Nb3Sn (polycrystal, A15, HIP sintered, nominal 25.4 at.% Sn) | measured | superconducting temperature 18 K
La1.85Ba0.15CuO4 (I4/mmm, K2NiF4 type, onset, approximate; zero resistance below about 19 K) | measured | superconducting temperature 33 K
La3Se4 (D7_3) | measured | superconducting temperature 8.6 K
YBa2Cu3O7 (Y-123) | measured | superconducting temperature 92 K